Experiments find that MgO has a pressure derivative of the bulk modulus of 4.13.

Experiments find that MgAl5.2O8.8 (Fd-3m, spinel, isothermal modulus, 298 K) has a pressure derivative of the bulk modulus of 4.19.